Laboratory data

U3O8 (298 K) by measurement -> formation enthalpy -3600 kJ/mol
U3O8 (298 K) by measurement -> formation enthalpy -3571 kJ/mol
ZrC (cubic, 298 K) by measurement -> formation enthalpy -202 kJ/mol
NaCN (298 K) by measurement -> formation enthalpy -87 kJ/mol
KH2AsO4 (tetragonal) by measurement -> formation enthalpy -1187 kJ/mol
W2B by measurement -> formation enthalpy -87 kJ/mol
PtS by measurement -> formation enthalpy -81.6 kJ/mol
SiO2 by measurement -> formation enthalpy -903 kJ/mol
Ca3MgSi2O8 (298 K) by measurement -> formation enthalpy -4564.3 kJ/mol
Mn2SiO4 (Pnma, olivine, 298.15 K) by measurement -> formation enthalpy -1727.2 kJ/mol
CuBr2 by measurement -> formation enthalpy -141 kJ/mol
NbBe8 (298.15 K) by measurement -> formation enthalpy -83.68 kJ/mol
Hg(SCN)2 (298.15 K) by measurement -> formation enthalpy 200.8 kJ/mol
LiOH (298 K) by measurement -> formation enthalpy -485 kJ/mol
W5Si3 (I4/mcm, W5Si3-type, D8m, 298 K) by measurement -> formation enthalpy -125 kJ/mol
Ca3(PO4)2 (whitlockite, 298 K) by measurement -> formation enthalpy -4097.2 kJ/mol
NbBr5 (298 K) by measurement -> formation enthalpy -556.5 kJ/mol
NaHSO4 by measurement -> formation enthalpy -1132.2 kJ/mol
TlF3 (298 K) by measurement -> formation enthalpy -573.2 kJ/mol
DyCl3 (monoclinic, 298 K) by measurement -> formation enthalpy -995.8 kJ/mol
SO3 (γ, 298 K) by measurement -> formation enthalpy -447.4 kJ/mol
HoPt (298 K) by measurement -> formation enthalpy -243.5 kJ/mol
UO3(H2O) (298 K) by measurement -> formation enthalpy -1570.3 kJ/mol
Ta2O5 (β) by measurement -> formation enthalpy -2047.3 kJ/mol
SbF3 (orthorhombic, 298 K) by measurement -> formation enthalpy -915.5 kJ/mol
HgO (298 K) by measurement -> formation enthalpy -90.83 kJ/mol
GeI2 (trigonal) by measurement -> formation enthalpy -78 kJ/mol
C (Fd-3m, diamond, 298 K) by measurement -> formation enthalpy 1.987 kJ/mol
NiAs (298.15 K) by measurement -> formation enthalpy -73.3 kJ/mol
HgO (montroydite, 298 K) by measurement -> formation enthalpy -90.83 kJ/mol
LaS2 (298 K) by measurement -> formation enthalpy -656 kJ/mol
Ca4Al2(SO4)(OH)12(H2O)3 (AFm, 298 K) by measurement -> formation enthalpy -7845.5 kJ/mol